Laboratory data

compound & method & unit cell \\
\hline
PrSn3 (cubic) & experiment & a = 4.714 Å \\
CeO1.717 (rhombohedral, hexagonal axes) & experiment & a = 3.921 Å, c = 9.637 Å \\
Pb4(SO4)(CO3)2(OH)2 (macphersonite) & experiment & a = 9.242 Å, b = 23.05 Å, c = 10.383 Å \\
Ba6Y2Ti4O17 (P63/mmc, 12H) & experiment & a = 5.931 Å, c = 29.524 Å \\